Reported measurements

Q: What refractive index has been measured for CaCl2 (at 589 nm, hydrophilite)?
A: 1.605.